Values from experiment

composition, source, shear modulus [GPa]
Ni (polycrystal), measured, 84.4
"Gd (isotropic aggregate, extrapolated to 0 K, averaged literature data, 0 K)", measured, 24.03
Ni76P24 (amorphous), measured, 33.5
Ta (0 K), measured, 69
Sb (A7), measured, 19.6
"Al (polycrystal, worked)", measured, 26.3
"Ca0.591Na0.409Mg0.591Al0.409Si2O6 (omphacite, Voigt-Reuss-Hill average from single-crystal stiffnesses, hydrous, about 710 ppm water)", measured, 75
"SiO2 (polycrystal, α quartz, polycrystalline average, 298 K)", measured, 44